[measured] ZnO (P63mc, wurtzite, average computed from measured stiffnesses): shear modulus = 46 GPa
[measured] Cu (fcc): shear modulus = 48 GPa
[measured] Mg0.8Fe0.2SiO3 (Pbca, orthorhombic pyroxene, isotropic average, 298 K): shear modulus = 75 GPa
[measured] NbC0.97 (ceramic, hot-pressed, extrapolated to zero porosity, 298 K): shear modulus = 214 GPa
[measured] Ag (288 K): shear modulus = 27 GPa
[measured] Mo (298 K): shear modulus = 119 GPa
[measured] Al2O3 (R-3c, sapphire): shear modulus = 148 GPa
[measured] Fe (α, torsion modulus, rod axis along given direction, along [100]): shear modulus = 116 GPa
[measured] Mg2SiO4 (γ, ringwoodite, spinel, 298 K): shear modulus = 119 GPa
[measured] Al (extrapolated to 0 K, 0 K): shear modulus = 31 GPa
[measured] Fe (Im-3m, α, bcc): shear modulus = 84 GPa
[measured] BaO (Fm-3m, rock salt, adiabatic, Hill average of single-crystal constants, 296 K): shear modulus = 37 GPa
[measured] Pd (Fm-3m, fcc, 1273 K): shear modulus = 27 GPa
[measured] Pt: shear modulus = 61 GPa
[measured] MgO: shear modulus = 128 GPa
[measured] Gd (isotropic aggregate, extrapolated to 0 K, averaged literature data, 0 K): shear modulus = 24 GPa
[measured] MgSiO3 (majorite): shear modulus = 88 GPa
[measured] Gd (300 K): shear modulus = 22 GPa
[measured] KCl (sylvite, 298 K): shear modulus = 9.4 GPa
[measured] Al (Voigt average of single-crystal constants): shear modulus = 26 GPa
[measured] CrSi2: shear modulus = 147 GPa
[measured] Ca3Al2(SiO4)3 (grossular garnet, 1000 K): shear modulus = 98 GPa
[measured] Ag (along [100]): shear modulus = 44 GPa
[measured] MgCO3 (R-3c, calcite type, Hill average of single-crystal stiffnesses, 298 K): shear modulus = 68 GPa
[measured] Mg2SiO4 (γ): shear modulus = 119 GPa
[measured] ZrSiO4 (zircon (metamict), metamict, radiation-damaged; Hill average, 298 K): shear modulus = 76 GPa
[measured] W (single-crystal modulus for specimen axis along the given direction, along [100]): shear modulus = 152 GPa
[measured] TiO2: shear modulus = 115 GPa
[measured] Mg: shear modulus = 17 GPa
[measured] Sm0.58Y0.42S (Fm-3m, polycrystal, NaCl type): shear modulus = 50 GPa
[measured] MgAl2O4 (Fd-3m, spinel, Hill average from single-crystal elastic constants, 298 K): shear modulus = 108 GPa
[measured] NiCo (Fm-3m, fcc): shear modulus = 70 GPa